- SnBi4Te7 (trigonal): unit cell (measured) c = 23.98 Å
- Ni3Zr (P63/mmc, powder, Ni3Sn type): unit cell (measured) a = 5.327 Å, c = 4.321 Å
- Sn2P2S6 (monoclinic): unit cell (measured) a = 6.525 Å, b = 7.481 Å, c = 9.364 Å
- (NH4)4CdCl6: unit cell (measured) a = 12.48 Å, c = 15.71 Å
- Ba7Hg31 (Ba7Cd31 type): unit cell (measured) a = 10.778 Å, c = 10.189 Å
- LiZn2(BH4)5 (powder, Cmca, 298 K): unit cell (measured) a = 8.624 Å, b = 17.897 Å, c = 15.411 Å
- Sr3Er(PO4)3 (I-43d, powder, eulytite): unit cell (measured) a = 10.095 Å
- BaLu2S4 (CaFe2O4 type): unit cell (measured) a = 11.9 Å, b = 14.32 Å, c = 3.96 Å
- ThC2 (monoclinic): unit cell (measured) a = 6.691 Å, b = 4.231 Å, c = 6.744 Å
- BeCsPO4 (high-temperature form, NH4LiSO4-type framework): unit cell (measured) a = 8.713 Å, b = 8.836 Å, c = 5.147 Å
- Nb3Ga (Pm-3n, A15): unit cell (measured) a = 5.176 Å
- K0.70Sn2.70Bi11.30Se20: unit cell (measured) a = 16.139 Å, b = 4.147 Å, c = 17.009 Å
- BiCoO3 (P4mm, tetragonal perovskite, 298 K): unit cell (measured) a = 3.729 Å, c = 4.724 Å
- Sm1.5Gd0.5Fe15Co2 (R-3m, powder, Th2Zn17 type, 298 K): unit cell (measured) a = 8.529 Å, c = 12.45 Å
- Sm4S3(Si2O7): unit cell (measured) a = 11.864 Å
- SnP3: unit cell (measured) a = 7.367 Å
- NbO: unit cell (measured) a = 4.21 Å
- NaAl(AsO4)F (durangite, monoclinic, second of two samples): unit cell (measured) a = 6.579 Å, b = 8.523 Å, c = 7.046 Å
- Fe3Si (cF16): unit cell (measured) a = 5.65 Å
- Ca2B2O5(H2O): unit cell (measured) a = 6.719 Å, b = 5.434 Å, c = 3.555 Å
- MgB2 (polycrystal, sintered 660 C 48 h, 298 K): unit cell (measured) a = 3.085 Å, c = 3.521 Å
- Pb0.596Ba0.404Nb2.037O6 (powder, tetragonal tungsten bronze, annealed): unit cell (measured) a = 12.502 Å, c = 3.961 Å
- Th(ReO4)4(H2O)4 (powder, modification formed by hydrating anhydrous Th(ReO4)4): unit cell (measured) a = 13.7 Å, b = 8.62 Å, c = 7.22 Å
- Co2Si (Co2Si type, orthorhombic): unit cell (measured) a = 4.918 Å, b = 3.737 Å, c = 7.109 Å